GdMnO3 (Pnma, orthorhombic, Birch-Murnaghan fit) by measurement -> pressure derivative of the bulk modulus 3.2
SiO2 (quartz, from elastic constants, 298 K) by measurement -> pressure derivative of the bulk modulus 6.3
SrWO4 by measurement -> pressure derivative of the bulk modulus 5.4
Cu by measurement -> pressure derivative of the bulk modulus 5.52
CsI by measurement -> pressure derivative of the bulk modulus 5.93
Fe (Im-3m, α (bcc), 300 K) by measurement -> pressure derivative of the bulk modulus 4.9
NaF (300 K) by measurement -> pressure derivative of the bulk modulus 5.183
Fe3C (cementite, ferromagnetic state, 300 K) by measurement -> pressure derivative of the bulk modulus 4.8
NaF by measurement -> pressure derivative of the bulk modulus 4.9
Al (isothermal) by measurement -> pressure derivative of the bulk modulus 4.8
Mg3Al2Si3O12 (Ia-3d, powder, pyrope, isothermal) by measurement -> pressure derivative of the bulk modulus 3.3
Pr (isothermal, 298 K) by measurement -> pressure derivative of the bulk modulus 1.612